Laboratory data

## CsCuCl3 (hexagonal)
Experimental results
Néel temperature: 10.7 K

## Mn3Zn0.93N (polycrystal, antiperovskite, first-order transition)
Experimental results
Néel temperature: 184.03 K

## NpPd3 (Pm-3m, AuCu3 type)
Experimental results
Néel temperature: 55 K

## UNi0.85Fe0.15AlH2.4
Experimental results
Néel temperature: 70 K

## Fe3BO6 (canted antiferromagnet, weak ferromagnetism; printed as Curie temperature)
Experimental results
Néel temperature: 508 K

## Nd (double-hexagonal close-packed, hexagonal sites; cubic sites order at 8 K)
Experimental results
Néel temperature: 19 K

## Ca2RuO4
Experimental results
Néel temperature: 110 K

## Mn0.78Pd0.22 (γ, disordered alloy, approximate)
Experimental results
Néel temperature: 290 K

## NdBa2Cu3O6.1 (ordering of Cu(2) plane sites)
Experimental results
Néel temperature: 400 K

## CeIn3 (Pm-3m, AuCu3 type)
Experimental results
Néel temperature: 10.1 K

## Ba2LaRuO6 (double perovskite)
Experimental results
Néel temperature: 29.5 K

## Ba2MnGe2O7 (P-421m, melilite)
Experimental results
Néel temperature: 4 K

## GdAg2Si2
Experimental results
Néel temperature: 10 K

## VCl2
Experimental results
Néel temperature: 36 K

## Bi0.9Y0.1CrO3 (Pnma, powder, orthorhombic perovskite, with weak ferromagnetism)
Experimental results
Néel temperature: 154 K

## CoF2 (P42/mnm, rutile)
Experimental results
Néel temperature: 38 K